[experimental] Cu (Fm-3m, fcc, 298 K): elastic constant C11 = 170 GPa
[experimental] Fe (Im-3m, bcc, 298 K): elastic constant C11 = 233 GPa
[experimental] PbTe (100 K): elastic constant C11 = 122.77 GPa
[experimental] Ni (fcc): elastic constant C11 = 251 GPa